Measured properties

BaH2 (SrH2 type, for Ba-H) by measurement -> bond length 2.76 Å
V2O5 (V-O_III bond, for V-O) by measurement -> bond length 1.77 Å
TaFeTe4 (C2/m, α, for Fe-Te, 95 K) by measurement -> bond length 2.613 Å
Y0.8Pr0.2Ba2Cu3O7 (orthorhombic, Ba-O(4) bond, for Ba-O) by measurement -> bond length 2.8765 Å
(NH4)2Te(S2O3)2 (P21/c, monoclinic, mean, terminal sulfur, for S-O) by measurement -> bond length 1.43 Å
Cu2P2O7 (β, average, terminal O, for P-O) by measurement -> bond length 1.51 Å
Fe (fcc, for Fe-Fe, 1189 K) by measurement -> bond length 2.579 Å
Ca5Si6O16(OH)2(H2O)7 (14 A tobermorite, MDO2 polytype, average over silicate tetrahedra, refined structure, for Si-O) by measurement -> bond length 1.63 Å
(NH4)2Cu(H2O)6(SO4)2 (to H2O, middle pair of distorted octahedron, for Cu-O) by measurement -> bond length 2.08 Å
Mn(NSF3)4(AsF6)2 (P21/c, for S-F) by measurement -> bond length 1.506 Å
ZnF2 (for Zn-F) by measurement -> bond length 2.03 Å
InSb (sphalerite, for In-Sb) by measurement -> bond length 2.79 Å
Mg3N2 (Ia-3, bixbyite, mean over 4 neighbours, for Mg-N) by measurement -> bond length 2.14 Å
In2MgS4 (Fd-3m, spinel, for In-S) by measurement -> bond length 2.59 Å
Pt(NH3)2(NO3)2 (Pbca, cis, for Pt-O) by measurement -> bond length 2.01 Å
PbFe0.5333W0.2667Ti0.2O3 (ceramic, local tetragonal model, 4 longer W-O bonds, for W-O, 297 K) by measurement -> bond length 1.9 Å
Al2O3 (R-3c, Al2O3 type (corundum), mean distance, six-coordinate metal, for Al-O) by measurement -> bond length 1.91 Å
Fe (α, approximate, for Fe-Fe) by measurement -> bond length 2.5 Å
K2S2 (hP12, one of two inequivalent S-S dimers, for S-S) by measurement -> bond length 2.13 Å
UAlFe (P-62m, Fe2P type, for U-U) by measurement -> bond length 3.53 Å
PdS (one of four unequal Pd-S distances, for Pd-S) by measurement -> bond length 2.34 Å
Fe85.5P14.5 (amorphous, for Fe-Fe) by measurement -> bond length 2.599 Å
(NH4)2TeO2(OH)4 (Te-OH bond, for Te-O) by measurement -> bond length 1.96 Å
NiS (P63/mmc, β, NiAs type, for Ni-S) by measurement -> bond length 2.38 Å
Tb (α, hP2, for Tb-Tb, 298 K) by measurement -> bond length 3.528 Å
WAl5 (hP12, for Al-Al) by measurement -> bond length 2.75 Å
PtO2 (rutile type, four of the six M-X bonds, for Pt-O) by measurement -> bond length 2.003 Å
PbS (NaCl type, for Pb-S) by measurement -> bond length 2.96 Å
BaCo2(PO4)2 (O bonded to Co, for P-O) by measurement -> bond length 1.555 Å
NaHF2 (F...F distance across hydrogen bond in HF2 ion, for F-F) by measurement -> bond length 2.264 Å
ZrNBr (for Zr-N) by measurement -> bond length 2.152 Å
MoS2 (hexagonal, for Mo-S) by measurement -> bond length 2.41 Å